Measured properties

In the laboratory, Ba0.14WO3 (hexagonal tungsten bronze, onset) shows a superconducting temperature of 2.2 K.

In the laboratory, FeSe (undoped parent) shows a superconducting temperature of 8 K.

According to lab measurements, GdMo6Se8 (PbMo6S8 type) has a superconducting temperature of 5.6 K.

In the laboratory, YBa2Cu3O7 (ceramic, nominal composition, oxygen content 7-delta) shows a superconducting temperature of 91 K.